Reported measurements

KBr (at liquid-helium temperature, zone-refined, photoexcited carriers) by measurement -> electron mobility 130000 cm²/(V s)
SnO2 (film, 9.2e+18 carriers per cm³, undoped, (200)-oriented spray-pyrolysed polycrystalline film, 300 nm) by measurement -> electron mobility 0.78 cm²/(V s)
C (P63/mmc, graphite, along a, 300 K) by measurement -> electron mobility 20000 cm²/(V s)
ZnSiP2 (1e+15 carriers per cm³, 298 K) by measurement -> electron mobility 210 cm²/(V s)